formula & method & Curie temperature [K] \\
\hline
Y3Fe5O12 (Ia-3d, garnet, approximate) & experiment & 560 \\
Co2B & experiment & 429 \\
Ho (P63/mmc, hcp, cone state below) & experiment & 20 \\
Ba2Co2Fe28O46 (X-type) & experiment & 740 \\
ErFe10Mo2 (I4/mmm, ThMn12 type) & experiment & 310 \\
GdNiAl (upper of several magnetic transitions) & experiment & 58 \\
Gd0.8Nd0.2Ni2 (approximate) & experiment & 78 \\
La0.8Ca0.2MnO3 (95% 18O exchanged) & experiment & 183 \\
FeMn2Ge & experiment & 233 \\
Fe1.91P & experiment & 223 \\
EuS (doped with 1.1 mol% EuBr2) & experiment & 39 \\
La0.67Ca0.33MnO3 (approximate) & experiment & 250 \\
UCu2Ge2 (I4/mmm, ThCr2Si2 type, becomes antiferromagnetic at 43 K) & experiment & 100 \\
Y1.7Eu0.65Tm0.65Ga1.2Fe3.8O12 (Ia-3d, film, garnet, LPE film, nominal composition) & experiment & 405 \\
Li0.62Ti0.32Fe2.03O4 (Fd-3m, powder, spinel) & experiment & 775 \\
Dy (P63/mmc, hcp, helical to ferromagnetic) & experiment & 89 \\
Fe3B & experiment & 786 \\
Tm2Fe17N2.7 (P63/mmc, Th2Ni17 type) & experiment & 690 \\
CdCr2Se4 (Fd-3m, spinel) & experiment & 130 \\
Bi2NiMnO6 (distorted double perovskite, synthesised at 6 GPa) & experiment & 140 \\
HoIr2 & experiment & 12 \\
Fe5Si3 & experiment & 385 \\
La0.62Bi0.05Ca0.33MnO3 & experiment & 242 \\
Ni0.43Pt0.57 & experiment & 23 \\